Measured properties

composition & method & Vickers hardness [GPa] \\
\hline
SiC (ceramic, α, sintered) & experiment & 28 \\
Al2O3 (ceramic, α, 98% dense, sinter-HIP at 1350 C and 150 MPa) & experiment & 19 \\
MgO & experiment & 9 \\
SiC (ceramic, commercial NC203 ceramic) & experiment & 24 \\
SiC & experiment & 19 \\
AlN (298 K) & experiment & 12 \\